Reported measurements

Measurements on DyBr3 (R-3, FeCl3 type) yield a unit cell of a = 7.107 Å, c = 19.161 Å.